(NH4)2InCl5(H2O) (for In-O) | measured | bond length 2.23 Å
Cu(H2O)4TiF6(NH4F) (P4/n, middle of three inequivalent Ti-F distances, for Ti-F) | measured | bond length 1.889 Å
W2CoB2 (W2CoB2 type (oI10), shorter of two W-B distances, for W-B) | measured | bond length 2.34 Å
La0.75Zn0.25FeO3 (orthorhombic perovskite, Fe-O1 bond, for Fe-O) | measured | bond length 2.0077 Å
Ti4O7 (average over Ti(3)O6 octahedron, for Ti-O, 140 K) | measured | bond length 2.015 Å
NbSe3 (longest of three chain types, for Se-Se) | measured | bond length 2.91 Å
Ca19MgNa2(PO4)14 (R3c, powder, mean over 9-coordinated Ca3 site, for Ca-O) | measured | bond length 2.5699 Å
Ca3Fe2Si3O12 (Ia-3d, andradite (garnet), octahedral site, for Fe-O) | measured | bond length 2.024 Å
HfC (Fm-3m, NaCl type (B1), for Hf-C) | measured | bond length 2.323 Å
Co(NH3)4(NO2)2NO3(H2O) (P212121, trans isomer, N of ammonia ligand, for Co-N) | measured | bond length 1.97 Å
Ca10Si18O46(H2O)18 (okenite, average over silicate tetrahedra, refined structure, for Si-O) | measured | bond length 1.619 Å
Sb2Se3 (3 short bonds, second Sb site, for Sb-Se) | measured | bond length 2.732 Å
NaZn2(OH)(MoO4)2(H2O) (C2/m, average in MoO4 tetrahedron, for Mo-O) | measured | bond length 1.773 Å
Te4O9 (Te(VI) site, octahedral, shorter of two distances, for Te-O) | measured | bond length 1.903 Å
Pa (fcc, for Pa-Pa) | measured | bond length 3.55 Å
Cs3Re3Cl12 (bridging Cl, for Re-Cl) | measured | bond length 2.39 Å
K2NbOF5 (for Nb-O) | measured | bond length 1.68 Å
PrSr2Mn2O7 (polycrystal, apical Mn-O(2), for Mn-O, 298 K) | measured | bond length 2.003 Å
RbCl (Fm-3m, rocksalt, for Rb-Cl, 293 K) | measured | bond length 3.291 Å
TiO2 (P42/mnm, powder, rutile, four nearer O neighbours, for Ti-O) | measured | bond length 1.9464 Å
P4N4Cl8 (for P-Cl) | measured | bond length 2 Å
Cu20Sn6 (P63, ζ-bronze, average over nearest neighbours, for Cu-Sn) | measured | bond length 2.79 Å
K2Mo8O16 (Mo(1)-O(3), distorted clusters, for Mo-O) | measured | bond length 1.939 Å
P4N4F8 (P21/c, cyclic tetramer, monoclinic, molecular crystal, for P-N) | measured | bond length 1.51 Å